Measured properties

## Sn (extrapolated to the melting point, 505 K)
Lab-measured results
mean surface energy: 0.68 J/m²

## Ag (high temperature)
Lab-measured results
mean surface energy: 1.1 J/m²

## Cu (in vacuum, 1250 K)
Lab-measured results
mean surface energy: 1.6 J/m²

## Au
Lab-measured results
mean surface energy: 1.4 J/m²

## Ag (1180 K)
Lab-measured results
mean surface energy: 1.1 J/m²

## MgO (powder, smoke particles)
Lab-measured results
mean surface energy: 1 J/m²

## Al (solid-vapor surface)
Lab-measured results
mean surface energy: 0.98 J/m²

## W (surface tension of solid, 2030 K)
Lab-measured results
mean surface energy: 2.9 J/m²